Measured properties

## HoCo2Si2 (for Ho)
Measured results
ordered moment: 10 μB

## PrNi2B2C (for Pr, along [110], 1.5 K)
Measured results
ordered moment: 0.81 μB

## AlCMn3 (perovskite type, for Mn)
Measured results
ordered moment: 1.25 μB

## RbCoBr3 (P63/mmc, for Co, 4.4 K)
Measured results
ordered moment: 3.4 μB

## Y2Fe14B (Fe4 site (8j2), for Fe, 4.2 K)
Measured results
ordered moment: 2.8 μB

## Mn3Zn0.93N (polycrystal, antiperovskite, M_NTE phase, for Mn, 120 K)
Measured results
ordered moment: 2.875 μB

## Cr (Im-3m, bcc, sinusoidal spin density wave, for Cr)
Measured results
ordered moment: 0.57 μB

## La2CuO4 (low temperature, sample with Neel temperature about 300 K, for Cu)
Measured results
ordered moment: 0.4 μB

## CuCr2Te4 (Fd-3m, spinel, B site, for Cr, 298 K)
Measured results
ordered moment: 1.982 μB

## YBa2Cu3O6 (powder, tetragonal, Cu(2) site, T approaching 0 K, in a-b plane, for Cu)
Measured results
ordered moment: 0.66 μB

## CsNiF3 (P63/mmc, 2H, for Ni, in the basal plane, 0 K)
Measured results
ordered moment: 2.25 μB

## Pr3Co11B4 (P6/mmm, 2e site, for Pr, 2 K)
Measured results
ordered moment: 2.2 μB